[experimental] YbMnO3 (P63cm, hexagonal): unit cell = a = 6.062 Å, c = 11.36 Å